Experimental results

Experiment gives ZnAgPO4 (beryllonite type) a monoclinic angle β of 90.25 °. Experiment gives (WCl4(NSCl))2 (P21/n setting, 291 K) a monoclinic angle β of 91.35 °. Experiment gives NiSeO3(H2O)2 (ahlfeldite) a monoclinic angle β of 99 °. Experiment gives Cu2ZrF8(H2O)12 (monoclinic) a monoclinic angle β of 121.8 °. Experiment gives Er5S7 (monoclinic, acute-angle setting) a monoclinic angle β of 74 °. Experiments find that Cu(Ca(UO2)(PO4)2)(H2O)4 (ulrichite) has a monoclinic angle β of 91 °. Experiments find that Hg3S2ZrCl6 (monoclinic) has a monoclinic angle β of 91.755 °. Experiment gives AlPO4(H2O)2 (metavariscite) a monoclinic angle β of 90.4 °.